Measured properties

compound	static permittivity (experimental)
Li2TiO3 (ceramic, rock salt structure, microwave frequency)	22
TiO2 (at 6 GHz, commercial grade D-100, ±5%, 298 K)	96
MgGa2O4 (Fd-3m, spinel, 1 kHz to 2 MHz, along [111])	11.7
MgAl2O4 (Fd-3m, spinel, at 1 MHz)	8
Al2O3 (ceramic, 99% alumina, at 25 GHz, 773 K)	9.85
Y3Fe5O12 (Ia-3d, ceramic, garnet, over 97% dense)	16
Zn2SiO4 (ceramic, willemite, microwave frequency, up to 97% dense)	6.5
SiO2 (quartz, along c, 293 K)	4.34
Be3Al2Si6O18 (beryl, along c)	6.24
La0.7Sr0.3Mg0.35Ti0.65O3 (ceramic, at 6.6 GHz)	38.3
CsCl (table mostly at 300 K)	7.2
LiNbO3 (clamped, along c)	23.7
PbZr0.44Ti0.44Nb0.08Zn0.02Sn0.02O3 (ceramic, perovskite, poled, constant stress, along poling axis, 0.5 wt.% MnO2 added)	1165
BaTiO3 (film)	800
LiNbO3 (along c)	29.7
AgInTe2 (I-42d, chalcopyrite, in the basal plane)	8.1
SrSO4 (at 75 cm wavelength (400 MHz))	11.3
MgO	9.83
GaSb (ZnS structure, 4 K)	15.7
Ca0.7La0.3Ti0.7Ga0.3O3 (ceramic, at microwave frequency)	49
CaTi0.5Al0.25Nb0.25O3 (ceramic, microwave frequency)	48
Al2O3 (ceramic, 99.5% Al2O3 ceramic, at 1 kHz)	9.8
Be3Al2Si6O18 (beryl, at 10 kHz, along c, 298 K)	6.08
Bi0.5Na0.48K0.02TiO3 (298 K)	766
BaTiO3 (clamped, along c, 298 K)	56
Ba0.25Sr0.75Nb2O6 (along c, 298 K)	5000
BN (ceramic, ceramic of density 2.0 g/cm3, 298 K)	4.5
Sr(Li0.23Nb0.69Ti0.08)O3 (ceramic, cubic perovskite, at 9 GHz)	41.8
KAlSi2O6 (leucite, at radio frequencies)	7.13
Pb0.5Ca0.5Ni0.3333Nb0.6667O3 (ceramic, at 3.5 GHz)	73
GaAs (at 9 GHz, 298 K)	12.35
CaSO4(H2O)2 (component 11, 298 K)	5.1